Laboratory data

GeO2 (film, 1 atm N2, 10 s anneal, initial interface assumed abrupt, for O, 923 K) | experimental | diffusion coefficient 8e-14 cm²/s
AgSbS2 (polycrystal, in sulphur vapour, for Ag, 673 K) | experimental | diffusion coefficient 4e-07 cm²/s
Pb (at 0.95 of melting temperature, for Pb) | experimental | diffusion coefficient 1.3e-10 cm²/s
Ni (for H, 435.65 K) | experimental | diffusion coefficient 9e-08 cm²/s
NiS (P63/mmc, NiAs type, self-diffusion, perpendicular to cleavage plane, for Ni, along c, 1153 K) | experimental | diffusion coefficient 7.2e-08 cm²/s
La0.5Sr0.5MnO3 (perovskite, D*, oxygen-deficient composition, for O, 1173 K) | experimental | diffusion coefficient 3e-12 cm²/s
Fe (γ, carbon-free, for Fe, 1223 K) | experimental | diffusion coefficient 5e-13 cm²/s
Ge (for Fe, 1100 K) | experimental | diffusion coefficient 2e-06 cm²/s
Mg (P63/mmc, hcp, for Mg, along c, 738 K) | experimental | diffusion coefficient 3.04e-10 cm²/s
Fe (γ, about 0.08 at% N, for N, 1621 K) | experimental | diffusion coefficient 3.1e-06 cm²/s
CoO (Co1-xO at 0.85 of melting temperature, oxygen activity 1, for Co, 1771 K) | experimental | diffusion coefficient 9e-08 cm²/s
Cu2Se (superionic, self-diffusion, for Cu, 623 K) | experimental | diffusion coefficient 2.5e-05 cm²/s
Au (lattice diffusion, under electric current, for Ag, 1123 K) | experimental | diffusion coefficient 1.26e-09 cm²/s
La0.5Sr0.5MnO3 (oxygen tracer diffusion, for O, 973 K) | experimental | diffusion coefficient 2e-15 cm²/s
Fe (for N, 1273 K) | experimental | diffusion coefficient 1.35e-07 cm²/s
Pu (0.01 at% Mg, for Mg, 748 K) | experimental | diffusion coefficient 2.5e-10 cm²/s
Fe (initial concentration 35 at% Si, for Si, 1233 K) | experimental | diffusion coefficient 7.5e-09 cm²/s
GaAs (SnO2-SiO2 doped oxide source, for Sn, 1283 K) | experimental | diffusion coefficient 1.8e-13 cm²/s
Ge (for As, 1123 K) | experimental | diffusion coefficient 1e-10 cm²/s
Ag0.94Cu0.06I (interdiffusion, for Cu, 613 K) | experimental | diffusion coefficient 2.7e-05 cm²/s
V (for Ti, 1373 K) | experimental | diffusion coefficient 1.6e-12 cm²/s
LaFeO3 (tracer, oxygen-deficient (3-delta), pO2 7 kPa, for O, 1173 K) | experimental | diffusion coefficient 1e-12 cm²/s
Ge (for Te, 1073 K) | experimental | diffusion coefficient 2.1e-11 cm²/s
Ti0.965V0.035 (β, partial diffusion coefficient, for Ti, 1523 K) | experimental | diffusion coefficient 1.31e-09 cm²/s
SiO2 (amorphous, literature values vary by orders of magnitude with concentration and ambient, for Ga, 1373 K) | experimental | diffusion coefficient 5.3e-11 cm²/s
CdTe (intrinsic diffusion, close to melting point, for Cd) | experimental | diffusion coefficient 1e-07 cm²/s
Cu2O (oxygen pressure 0.26 atm, for O, 1309 K) | experimental | diffusion coefficient 1.9e-09 cm²/s
HgSe (interdiffusion, chalcogen saturated, extrapolated to pure compound, for Cd, 823 K) | experimental | diffusion coefficient 8e-10 cm²/s
PbI2 (for Pb, 438 K) | experimental | diffusion coefficient 7.35e-15 cm²/s
In (at 0.95 of melting temperature, for In) | experimental | diffusion coefficient 2.8e-10 cm²/s
LaFeO3 (tracer diffusion, for O, 1173 K) | experimental | diffusion coefficient 9.84e-13 cm²/s
UO2 (near-stoichiometric, at 0.85 of melting temperature, for U, 2646 K) | experimental | diffusion coefficient 1e-11 cm²/s